Laboratory data

MgZnSiO4 (olivine, 297 K) | experimental | unit cell a = 4.775 Å, b = 10.25 Å, c = 5.994 Å
La1.4Sr0.6Ca0.6Y0.4Cu2O6 (I4/mmm, ceramic, 326 structure, tetragonal, nominal composition, O2-HIP annealed) | experimental | unit cell a = 3.821 Å, c = 19.561 Å